Reported measurements

| formula | refractive index, measured |
|---|---|
| SiO2 (tridymite, mean of principal indices) | 1.5 |